Measured properties

Ti (polycrystal, β, for V, 1173 to 1818 K) | experimental | activation energy of diffusion 32 kcal/mol
Cr0.0913Fe0.9087 (polycrystal, α, paramagnetic, for Fe, 1050 to 1098 K) | experimental | activation energy of diffusion 52 kcal/mol
Fe0.841Cr0.159 (for Cr) | experimental | activation energy of diffusion 57 kcal/mol
Ge (diamond cubic, for Ge) | experimental | activation energy of diffusion 68 kcal/mol
Nb0.8V0.2 (interdiffusion, smoothed against composition, for Nb-V, 1678 to 2023 K) | experimental | activation energy of diffusion 82 kcal/mol
CaSiO3 (β, preliminary data, for Ca) | experimental | activation energy of diffusion 78 kcal/mol
Ti (polycrystal, beta, low-energy term of two-exponential fit, for Co, 1173 to 1873 K) | experimental | activation energy of diffusion 31 kcal/mol
Mg2SiO4 (olivine, Co-Mg interdiffusion, above 1300 C, approximate, for Co, along c) | experimental | activation energy of diffusion 126 kcal/mol
Fe0.97Sb0.03 (chemical interdiffusion, for Sb, 1053 to 1223 K) | experimental | activation energy of diffusion 54 kcal/mol
Cd (chemical diffusion, 0-4.0 at% Hg, for Hg, 429 to 475 K) | experimental | activation energy of diffusion 20 kcal/mol
KAlSi3O8 (low sanidine, for Ar) | experimental | activation energy of diffusion 47 kcal/mol
SiO2 (amorphous, for Ne) | experimental | activation energy of diffusion 9.5 kcal/mol
Y (polycrystal, α, for Fe, 1173 to 1603 K) | experimental | activation energy of diffusion 20 kcal/mol
TlAl11O17 (P63/mmc, β-alumina, for Tl, in the basal plane, 473 to 673 K) | experimental | activation energy of diffusion 8.2 kcal/mol
Ni0.8971Mo0.1029 (for Co, 1323 to 1523 K) | experimental | activation energy of diffusion 80 kcal/mol
Ni0.77Mo0.23 (polycrystal, for Ni, 1373 to 1573 K) | experimental | activation energy of diffusion 47 kcal/mol
Ag0.515Mg0.485 (for Ag, 773 to 973 K) | experimental | activation energy of diffusion 40 kcal/mol
Cu (for Ni) | experimental | activation energy of diffusion 57 kcal/mol
Zr (Im-3m, polycrystal, β, for C, 1373 to 1873 K) | experimental | activation energy of diffusion 34 kcal/mol
Fe0.94Co0.06 (polycrystal, for Co, 1233 to 1493 K) | experimental | activation energy of diffusion 77 kcal/mol
Cd (for Cd, along c) | experimental | activation energy of diffusion 18 kcal/mol
Ag0.9544Sn0.0456 (polycrystal, for Ag, 973 to 1123 K) | experimental | activation energy of diffusion 40 kcal/mol
UO2.06 (for O) | experimental | activation energy of diffusion 30 kcal/mol
Au (for Au, 1123 to 1323 K) | experimental | activation energy of diffusion 42 kcal/mol